Experiments find that NaI has an electronic permittivity of 2.93. Experiments find that CdTe (F-43m, sphalerite) has an electronic permittivity of 7.19. Experiment gives InP (F-43m, zincblende) an electronic permittivity of 9.79. Experiments find that SiC (P63mc, 4H, along c) has an electronic permittivity of 6.78. Experiments find that C (298 K) has an electronic permittivity of 5.7. Experiment gives AlSb (cubic) an electronic permittivity of 10.24. Experiments find that RbI (290 K) has an electronic permittivity of 2.58. Experiment gives TlBr (square of refractive index, labelled sodium D line) an electronic permittivity of 5.8. Experiments find that SiC (6H, along c, 300 K) has an electronic permittivity of 6.742. Experiment gives Al0.24Ga0.76N (film, hexagonal, epitaxial on c-sapphire, along c) an electronic permittivity of 4.5. Experiments find that Bi2S3 (orthorhombic, along c) has an electronic permittivity of 13. Experiment gives Ge (Fd-3m, diamond, low-frequency limit of optical data) an electronic permittivity of 16. Experiments find that KI (298 K) has an electronic permittivity of 2.68. Experiments find that GaAs (linear fit below 600 K, extrapolated to 0 K) has an electronic permittivity of 10.6. Experiments find that CdS (wurtzite, in the basal plane) has an electronic permittivity of 5.32. Experiments find that CdSe has an electronic permittivity of 6.1.